Measured properties

Task: give the experimental result for BaF2 (Fm-3m, fluorite, 300 K).
Answer: heat capacity 72 J/(mol K)